Values from experiment

Experiments find that Al0.508Ni0.492 (polycrystal, for Ni, 1273 to 1623 K) has an activation energy of diffusion of 65.9 kcal/mol.
Experiments find that Li (polycrystal, for Na, 325 to 449 K) has an activation energy of diffusion of 12.61 kcal/mol.
Experiment gives Zn (for Ga, in the basal plane, 513 to 676 K) an activation energy of diffusion of 18.15 kcal/mol.
Experiment gives ZnSb (for Sn, 588 to 673 K) an activation energy of diffusion of 8.24 kcal/mol.
Experiment gives Ti (polycrystal, β, high-energy term of two-exponential fit, for Mo, 1173 to 1923 K) an activation energy of diffusion of 65 kcal/mol.
Experiments find that Cu0.528Zn0.472 (polycrystal, β, disordered, for Co, 743 to 973 K) has an activation energy of diffusion of 26.9 kcal/mol.
Experiments find that Cr0.1975Fe0.8025 (polycrystal, α, ferromagnetic, for Fe, 848 to 919 K) has an activation energy of diffusion of 51.9 kcal/mol.
Experiments find that C (graphite, for Ni, along c, 1023 to 1333 K) has an activation energy of diffusion of 53.3 kcal/mol.